Measured properties

composition	Poisson's ratio (measured)
Pb (291 K)	0.441
Pb	0.434
Al (polycrystal, annealed, commercial purity)	0.34
MgSiO3 (orthorhombic, Hill average from single-crystal elastic constants, 298 K)	0.216
Si (Fd-3m, diamond)	0.221
Mg57Cu34Nd9 (amorphous)	0.322
Mn	0.24
Tc (hcp)	0.31
NbC	0.227
Bi (R-3m, α-As type)	0.33
Fe (polycrystal, soft iron, 293 K)	0.29
Mg1.8Fe0.2SiO4 (olivine, isotropic aggregate average, 700 K)	0.252